Experimental results

formula	unit cell (measured)
SiC	a = 4.35 Å
Ni2Si (powder, δ)	c = 3.72 Å
CrB (orthorhombic)	b = 7.858 Å
BiAsO4 (I41/a, tetrarooseveltite, scheelite type)	a = 5.085 Å, c = 11.69 Å